Reported measurements

According to lab measurements, Ba(BrO3)2 (298 K) has a standard entropy of 59 cal/(mol K).